Laboratory data

| formula | static permittivity, experimental |
|---|---|
| K0.5Na0.5NbO3 (ceramic, perovskite, textured, F001 88%) | 286 |
| BaTiO3 (ceramic, 1.0 wt% Er additive, at 1 kHz, lower sintered density, 300 K) | 1040 |
| BaTiO3 (ceramic, poled, free (constant stress), perpendicular to poling axis, in the basal plane, 298 K) | 1450 |
| LiTaO3 (clamped (constant strain), along a) | 41 |
| BeO (ceramic, at MHz frequencies) | 6.7 |
| PbZr0.53Ti0.47O3 (ceramic, bulk ceramic, approximate value) | 1000 |
| KTa0.52Nb0.48O3 (perovskite, along c, 298 K) | 485 |
| KAl3Si3O10(OH)2 (muscovite, clear ruby mica, 1 kHz to 1 MHz, 298 K) | 7 |
| BaTiO3 (ceramic, piezoelectric transducer ceramic) | 1200 |
| MgO (table mostly at 300 K) | 9.8 |
| AgBr (low-frequency) | 12 |
| TiO2 (P42/mnm, rutile, approximate value, microwave frequencies) | 100 |